compound & method & size of the conduction band offset [eV] \\
\hline
AlSb (with InAs, AlSb's edge is higher, 300 K) & experiment & 1.367 \\
ZnO (film, derived from measured valence band offset and bandgap difference, with ZnS, ZnS's edge is higher) & experiment & 2.15 \\
ZnSe (crystalline ZnSe on GaAs(100), with GaAs) & experiment & 0.05 \\
Al0.27Ga0.73As (with GaAs) & experiment & 0.211 \\
SiO2 (amorphous, film, barrier from low-resistivity Si electrode to thermally grown oxide, with Si, SiO2's edge is higher) & experiment & 3.25 \\
GaAs (with Ge) & experiment & 0.27 \\
ZnO ((0001) face, with InN) & experiment & 1.85 \\